Measured properties

Researchers measured Al2O3 (α) and found that its Poisson's ratio is 0.2.

When Au (film, 1 um sputtered film on silicon, from fit to SAW dispersion) is measured, the Poisson's ratio is 0.42.